As measured, PbZr0.52Ti0.48O3 (film, (100)-oriented film on substrate) is found to have a piezoelectric coefficient d31 of -33.9 pC/N.

LiGaO2 was studied experimentally, and its piezoelectric coefficient d31 equals -2.5 pC/N.